## LiH (cubic, 298 K)
Experimental results
standard entropy: 20.6 J/(mol K)

## Ba(IO3)2 (monoclinic)
Experimental results
standard entropy: 249 J/(mol K)

## ZnCO3 (hexagonal, 298 K)
Experimental results
standard entropy: 82.4 J/(mol K)

## B2O3 (hexagonal, 298 K)
Experimental results
standard entropy: 53.97 J/(mol K)

## PbSO4 (298 K)
Experimental results
standard entropy: 149 J/(mol K)

## CaSO3 (298 K)
Experimental results
standard entropy: 101.3 J/(mol K)

## V2O3 (298 K)
Experimental results
standard entropy: 98 J/(mol K)

## LiHSO4
Experimental results
standard entropy: 109 J/(mol K)

## Tm2O3 (298 K)
Experimental results
standard entropy: 139.7 J/(mol K)

## KAlSi3O8 (microcline, 298 K)
Experimental results
standard entropy: 220 J/(mol K)

## Co (α, hcp, 298 K)
Experimental results
standard entropy: 30 J/(mol K)

## KAl3Si3O10(OH)2 (muscovite, Al/Si disordered, 298.15 K)
Experimental results
standard entropy: 306.4 J/(mol K)

## Ca2Mg5Si8O22(OH)2 (C2/m, tremolite, assessed for consistency with phase equilibria, 298 K)
Experimental results
standard entropy: 551.15 J/(mol K)

## Ca4Al2O7(H2O)13 (298 K)
Experimental results
standard entropy: 686.18 J/(mol K)

## Nb (298.15 K)
Experimental results
standard entropy: 36.46 J/(mol K)

## CoI2 (298 K)
Experimental results
standard entropy: 153.2 J/(mol K)

## TiCl3 (298 K)
Experimental results
standard entropy: 139.75 J/(mol K)

## NaAlSi2O6 (C2/c, C2/c pyroxene, 298.15 K)
Experimental results
standard entropy: 134.72 J/(mol K)

## MnB (Pnma, orthorhombic, 298.15 K)
Experimental results
standard entropy: 32.4 J/(mol K)

## Fe(OH)3 (298 K)
Experimental results
standard entropy: 106.8 J/(mol K)

## H3BO3 (triclinic, 298 K)
Experimental results
standard entropy: 90 J/(mol K)

## Mg (hcp, 298 K)
Experimental results
standard entropy: 32.23 J/(mol K)

## Cr23C6 (S(298.15 K) - S(0 K), zero-point entropy not included, 298.15 K)
Experimental results
standard entropy: 610 J/(mol K)

## FeS (pyrrhotite, 298.15 K)
Experimental results
standard entropy: 60.33 J/(mol K)